Measured properties

Cr5Si3 (298 K) by measurement -> formation enthalpy -225 kJ/mol
Co(NH3)6Br2 (cubic) by measurement -> formation enthalpy -909 kJ/mol
MoI2 by measurement -> formation enthalpy -105 kJ/mol
Er(IO3)3 (298.15 K) by measurement -> formation enthalpy -1381 kJ/mol
Bi2Te2Se by measurement -> formation enthalpy -112 kJ/mol
LiHF2 by measurement -> formation enthalpy -938.05 kJ/mol
FeS (iron-rich pyrrhotite, α, 298 K) by measurement -> formation enthalpy -95.4 kJ/mol
CoS (298 K) by measurement -> formation enthalpy -85 kJ/mol
V2O5 (298 K) by measurement -> formation enthalpy -1556 kJ/mol
Ca3Al2O6 (298 K) by measurement -> formation enthalpy -3559 kJ/mol
PuOCl (298 K) by measurement -> formation enthalpy -931 kJ/mol
(NH4)2Cr2O7 (298.15 K) by measurement -> formation enthalpy -1806.7 kJ/mol
PbI2 (CdI2 type) by measurement -> formation enthalpy -175 kJ/mol
MnSiO3 (298 K) by measurement -> formation enthalpy -1320.5 kJ/mol
Ag2O (298 K) by measurement -> formation enthalpy -30.56 kJ/mol
Fe(OH)2 (298 K) by measurement -> formation enthalpy -568 kJ/mol